Measured properties

Rh (298 K) was studied experimentally, and its Young's modulus equals 372.65 GPa.

As measured, Fe (Im-3m, α) is found to have a Young's modulus of 208.2 GPa.